Pb2Ge(SeO3)4 is a wide-gap material whose band gap is 4.1 eV. The band gap in PbFe12O19 amounts to approximately 2.3 eV.